Measured properties

formula	unit cell (lab-measured)
Th0.925Tm0.075O1.9625 (Fm-3m, fluorite, 673 K)	a = 5.613 Å
ZrSe2 (octahedral, metal-rich sample)	a = 3.77 Å, c = 6.138 Å
GdCo5	a = 4.974 Å, c = 3.971 Å
CoSn1.5Te1.5 (skutterudite)	a = 9.128 Å
K5Tc(CN)6 (face-centred cubic)	a = 12.16 Å
(NH4)Al1.85Fe1.15(PO4)3(H2O)2 (monoclinic)	a = 13.275 Å, b = 10.166 Å, c = 8.779 Å
Cr2O3 (film, CVD film annealed at 500 C in air)	a = 4.939 Å, c = 13.627 Å
KSn4(PO4)3 (R3c)	a = 9.712 Å, c = 24.363 Å
Zr14P9	a = 16.715 Å, b = 27.572 Å, c = 3.674 Å
MgCa4Al4(PO4)6(OH)4(H2O)12 (montgomeryite, monoclinic)	c = 6.243 Å
Cu2FeSnSe4 (tetragonal)	c = 11.271 Å
CrSb (P63/mmc, NiAs type)	a = 4.11 Å, c = 5.46 Å